Experimental results

formula, source, melting point [K]
MnTe2 (cubic), measured, 1010
ZrO2, measured, 2980
CdI2, measured, 658.15
BiB3O6, measured, 999
"Ca (Im-3m, β, bcc)", measured, 1120
Cu (approximate), measured, 1355
SnSe2, measured, 923.15
"PbFBr (P4/nmm, PbFCl type)", measured, 834
"In (freezing point, ITS-90 fixed point)", measured, 429.75
ZnO (hexagonal), measured, 2250
H2 (solid), measured, 13.9
Hf, measured, 2510
"FeS (P63/mmc, NiAs type)", measured, 1461
MgO, measured, 3099
Co (α (fcc)), measured, 1768
"Hf (Im-3m, β, bcc)", measured, 2495